Reported measurements

According to lab measurements, SiC (α) has a Young's modulus of 455 GPa.
According to lab measurements, SiO2 (amorphous, quartz glass, glass fibre, purity at least 99.9%) has a Young's modulus of 78 GPa.